Measured properties

| composition | unit cell, measured |
|---|---|
| SiC (hexagonal (listed as wurtzite)) | a = 3.081 Å |